{"formula": "LaNi5H6.5 (β, for H, 331 to 375 K)", "source": "experimental", "activation energy of diffusion [meV]": 410}
{"formula": "Zr2PdH1.94 (I4/mmm, C11b, for H, 260 to 540 K)", "source": "experimental", "activation energy of diffusion [meV]": 370}